Experimental results

[measured] AlAs (F-43m, zincblende, along [111]): Young's modulus = 137.9 GPa
[measured] Si3N4 (amorphous, film, LPCVD at 790 °C, tensile prestress 1000 MPa): Young's modulus = 290 GPa
[measured] Ti ((0001) face, indentation modulus on basal plane, along c): Young's modulus = 123 GPa
[measured] SiC (α): Young's modulus = 483 GPa
[measured] Pb0.71Sn0.29Te (Fm-3m, NaCl type, along [110], 298 K): Young's modulus = 42.3 GPa
[measured] Ca3(PO4)2 (ceramic, β, fully dense): Young's modulus = 130 GPa
[measured] BeO (298 K): Young's modulus = 397.7 GPa
[measured] MgAl2O4 (ceramic, spinel, transparent ceramic): Young's modulus = 277 GPa
[measured] MgF2 (polycrystal, hot pressed, 293 K): Young's modulus = 142 GPa
[measured] Si ((100) face, thin film cantilever, along [110], 298 K): Young's modulus = 163 GPa
[measured] Ti (approximate): Young's modulus = 110 GPa
[measured] Al2O3 (amorphous, film, free-standing anodic film, 100 nm thick): Young's modulus = 100 GPa